KMnF3 (cubic) | measured | elastic constant C44 25.6 GPa
Ti (hexagonal, 293 K) | measured | elastic constant C44 46.7 GPa